AgBr (Fm-3m, rock-salt) | lab-measured | zone-centre TO phonon 79.6 cm⁻¹
In0.38Ga0.62As (F-43m, film, zincblende, GaAs-type mode, 298 K) | lab-measured | zone-centre TO phonon 257 cm⁻¹
In0.53Ga0.47As (F-43m, zincblende, InAs-type mode, 298 K) | lab-measured | zone-centre TO phonon 229 cm⁻¹
SiC | lab-measured | zone-centre TO phonon 793.57 cm⁻¹
InAs (F-43m, zinc blende, 300 K) | lab-measured | zone-centre TO phonon 217.3 cm⁻¹
NaBr | lab-measured | zone-centre TO phonon 132.7 cm⁻¹
KF (300 K) | lab-measured | zone-centre TO phonon 189.7 cm⁻¹
Ge (Fd-3m, diamond, degenerate TO and LO, 300 K) | lab-measured | zone-centre TO phonon 300 cm⁻¹
PbF2 (Fm-3m, fluorite, infrared-active F1u mode) | lab-measured | zone-centre TO phonon 102 cm⁻¹
CdTe (F-43m, zincblende) | lab-measured | zone-centre TO phonon 141 cm⁻¹
CoO | lab-measured | zone-centre TO phonon 349 cm⁻¹
Ge (cubic, degenerate TO and LO, 298 K) | lab-measured | zone-centre TO phonon 301 cm⁻¹
CdS0.015Se0.985 (E1, lower of two modes, in the basal plane) | lab-measured | zone-centre TO phonon 172 cm⁻¹
PbF2 (Fm-3m, fluorite, F1u mode) | lab-measured | zone-centre TO phonon 103 cm⁻¹
RbI (low temperature) | lab-measured | zone-centre TO phonon 81.5 cm⁻¹
RbI (film, 298 K) | lab-measured | zone-centre TO phonon 75.5 cm⁻¹
ZnS (P63mc, wurtzite, E1) | lab-measured | zone-centre TO phonon 274 cm⁻¹
Si (bulk, zero pressure) | lab-measured | zone-centre TO phonon 520 cm⁻¹
LiBr (Fm-3m, film, NaCl structure, 200 K) | lab-measured | zone-centre TO phonon 179 cm⁻¹
NaF (Fm-3m, NaCl type) | lab-measured | zone-centre TO phonon 244 cm⁻¹
GaN (P63mc, film, wurtzite, E1, Mg-doped, on sapphire) | lab-measured | zone-centre TO phonon 560 cm⁻¹
LiF (Fm-3m, rock-salt) | lab-measured | zone-centre TO phonon 305 cm⁻¹
CuCl (F-43m, zinc blende, 190 K) | lab-measured | zone-centre TO phonon 166 cm⁻¹
Si | lab-measured | zone-centre TO phonon 524 cm⁻¹